Measured properties

GaAs (approximate value) | experimental | zone-centre LO phonon 36 meV
BN (F-43m, zincblende, approximate value) | experimental | zone-centre LO phonon 162 meV
ZnTe (300 K) | experimental | zone-centre LO phonon 25.5 meV
Ga0.40In0.60P0.15As0.85 (F-43m, zincblende, LO2 mode of alloy) | experimental | zone-centre LO phonon 33 meV
GaSb (zincblende, 300 K) | experimental | zone-centre LO phonon 28.8 meV
AgCl | experimental | zone-centre LO phonon 24 meV
InSb (n-type, 120 K) | experimental | zone-centre LO phonon 25 meV
GaN (P63mc, wurtzite) | experimental | zone-centre LO phonon 93 meV
InP (F-43m, zinc blende, 300 K) | experimental | zone-centre LO phonon 42.7 meV
AlN (A1) | experimental | zone-centre LO phonon 110 meV
Ga0.6In0.4As (film, InAs-like mode, 300 K) | experimental | zone-centre LO phonon 29 meV
Ga0.62Al0.38As (GaAs-like mode, 300 K) | experimental | zone-centre LO phonon 35.71 meV
GaP | experimental | zone-centre LO phonon 50.7 meV
GaAs | experimental | zone-centre LO phonon 36 meV
InP (from phonon-assisted free exciton cut-off, 1.8 K) | experimental | zone-centre LO phonon 44 meV
TlCl (4 K) | experimental | zone-centre LO phonon 21.7 meV
AlN (hexagonal, A1) | experimental | zone-centre LO phonon 110.7 meV
GaP (approximate; degenerate p-type, Au Schottky junction bias, 4.2 K) | experimental | zone-centre LO phonon 52 meV
AlN (P63mc, wurtzite, 298 K) | experimental | zone-centre LO phonon 110 meV
Ga0.78In0.22As (film, GaAs-like mode, 300 K) | experimental | zone-centre LO phonon 35.6 meV
ZnSe (zincblende, 4 K) | experimental | zone-centre LO phonon 31.4 meV
InP (from spacing of bound-exciton phonon replicas, 6 K) | experimental | zone-centre LO phonon 43 meV
GaN | experimental | zone-centre LO phonon 91.2 meV
ZnS (P63mc, wurtzite) | experimental | zone-centre LO phonon 45 meV
ZnS (zincblende, 4 K) | experimental | zone-centre LO phonon 43.2 meV
CdO | experimental | zone-centre LO phonon 65.5 meV
Si | experimental | zone-centre LO phonon 63.8 meV
GaSb | experimental | zone-centre LO phonon 28.7 meV
Ga0.52In0.48As (GaAs-like mode) | experimental | zone-centre LO phonon 33.8 meV
InSb (listed as maximum phonon energy) | experimental | zone-centre LO phonon 24 meV
Si (300 K) | experimental | zone-centre LO phonon 63 meV
InAs (heavily doped p-n junction, 4.2 K) | experimental | zone-centre LO phonon 30.1 meV